compound	diffusion prefactor D0 (measured) [cm²/s]
Sn (for Hg, in the basal plane)	30
Ca3Si2O7 (for Ca)	0.01
Ni0.96Sn0.04 (polycrystal, chemical interdiffusion, for Sn, 1223 to 1473 K)	1.9
Si (for P)	1400
Co79Nb14B7 (amorphous, for Co)	0.033
NaCl (intrinsic range, for Na)	3.1
BaF2 (for F, 623 to 1213 K)	3.1
Si (for Ga, 1378 to 1633 K)	3.6
Fe (Im-3m, ferrite (α), for Si)	8
Na (for Li, 291 to 358 K)	0.18
Ni (vacancy mechanism, for Cu)	0.65
FeS2 (pyrite, natural mineral, Ambasaguas, for Fe)	2.5e-12